Values from experiment

[experimental] BaCl2: melting point = 959.8 °C
[experimental] TaC (cubic face-centered): melting point = 3880 °C
[experimental] KV(SO4)2(H2O)12: melting point = 20 °C
[experimental] BaBPO5 (incongruent): melting point = 1210 °C
[experimental] Pb5(VO4)3F (fluovanadinite): melting point = 916 °C
[experimental] GdPo: melting point = 1675 °C
[experimental] LaGaO3 (orthorhombic perovskite): melting point = 1750 °C
[experimental] S (rhombic): melting point = 114.5 °C
[experimental] Mg2TiO4 (spinel): melting point = 1750 °C
[experimental] NiO (Fm-3m, NaCl type): melting point = 1955 °C
[experimental] B2O3: melting point = 480 °C
[experimental] CdTe (zincblende): melting point = 1098 °C
[experimental] TiBr4 (cubic): melting point = 39 °C
[experimental] YS: melting point = 2060 °C
[experimental] LiClO4 (rhombic): melting point = 236 °C
[experimental] Mn2SiO4 (Pnma, tephroite): melting point = 1346 °C